Cd0.204Hg0.796Te (7e+14 carriers per cm³, band edge, from fit to cyclotron resonance, 2.1 K) by measurement -> electron mass 0.00466 m_e
Ba7.79Ga14.81Si31.40 (clathrate, density-of-states, single parabolic band analysis, 298 K) by measurement -> electron mass 2 m_e
AlSb (density-of-states, approximate) by measurement -> electron mass 0.39 m_e
CaO (700 K) by measurement -> electron mass 0.5 m_e
Si (averaged mass) by measurement -> electron mass 1.1 m_e
CdS (P63mc, wurtzite) by measurement -> electron mass 0.171 m_e
Ge (L valley, longitudinal, 298 K) by measurement -> electron mass 1.64 m_e
HgI2 (polaron mass, at 5 K or lower, in the basal plane, 5 K) by measurement -> electron mass 0.36 m_e